Laboratory data

| compound | thermal conductivity [W/(m K)], measured |
|---|---|
| Ca0.911Yb0.089F2.089 (Fm-3m, fluorite, CaF2 doped with 8.9% Yb3+) | 4.1 |
| CaO (0% porosity, 673 K) | 9.2 |
| SiO2 (amorphous, vitreous silica, 80 K) | 0.48 |
| Y3Al5O12 (Ia-3d, garnet, Nd-doped laser crystal, 313 K) | 12.1 |
| CaCO3 (aragonite, average of literature measurements, mostly 20-35 C, 298 K) | 2.3 |
| Al2O3 (ceramic, typical value, 673 K) | 12 |
| Cr3C2 (orthorhombic) | 18.8 |
| Al (99% pure, 373 K) | 205 |
| Ge (bulk) | 60 |
| NaCl (293 K) | 6.6 |
| Al2O3 (sapphire, before irradiation, uncertainty about 33%, 293 K) | 25.1 |
| Cs (Im-3m, bcc, 273.2 K) | 36.1 |
| Pt0.899Ir0.101 (approximate, composition converted from wt%, 273 K) | 31 |
| C (Fd-3m, diamond, type IIa, approximate peak value of good specimens, 80 K) | 15000 |
| In1.99Ge0.01O3 (ceramic, approximate value, 298 K) | 10 |
| C (Fd-3m, diamond, approximate value, 298 K) | 2000 |
| KGd(WO4)2 (Yb-doped laser crystal) | 3.3 |
| B (298 K) | 27.1 |
| TiAl (polycrystal, γ, 300 K) | 11 |
| RbCl (sample pressed at 8000 atm, 83 K) | 2.9 |
| ZrO2 (ceramic, 293 K) | 1.7 |
| Cu (commercial-purity copper C11000, 298 K) | 388 |
| U (polycrystal, 800 K) | 38.8 |
| Ce (700 K) | 17.6 |
| Bi2Te2.25Se0.75 (n-type, doped with 0.12 wt% AgI, total) | 1.18 |
| BN (P63/mmc, hexagonal, pyrolytic BN, along a, 1073 K) | 63 |
| Mo (373 K) | 146.4 |
| Si3N4 (ceramic, sintered reaction-bonded, Y2O3 and MgO additives, post-sintered 6 h at 1900 C) | 105 |
| Al2O3 (ceramic, 99.5% alumina, specific gravity 3.89, 1073 K) | 6.28 |
| Cd | 93.3 |
| Cu (moderate temperatures, up to 400 F) | 394.6 |
| Ru2Si3 (lattice part, n-type, 300 K) | 4 |